Laboratory data

- ZnSe (infrared material): refractive index (measured) 2.4
- Ca2SiO4 (Pnma, at 589 nm, γ, greatest principal value): refractive index (measured) 1.651
- CuInS2 (I-42d, at 900 nm, roquesite, along c): refractive index (measured) 2.7713
- TeO2 (at 589.3 nm, paratellurite, in the basal plane): refractive index (measured) 2.274
- NaAl3(PO4)2(OH)4 (P21/c, at 589 nm, brazilianite, least principal value): refractive index (measured) 1.602
- NaNO2 (at 1065 nm, greatest principal value): refractive index (measured) 1.6365
- Y3Al5O12 (at 1064 nm, Nd-doped, 1.4e20 cm-3, 300 K): refractive index (measured) 1.82
- CaAl2Si4O12(H2O)4 (at 589 nm, laumontite, average for natural mineral, middle principal value): refractive index (measured) 1.517
- Al2O3 (at 701 nm, α, undoped, heat-exchanger grown, along c): refractive index (measured) 1.7573
- KCl (at 589 nm, sylvite): refractive index (measured) 1.5
- K2S2O8 (at 589 nm, triclinic, greatest principal value, 298 K): refractive index (measured) 1.566
- SiO2 (P42/mnm, at 589 nm, stishovite, single value): refractive index (measured) 1.8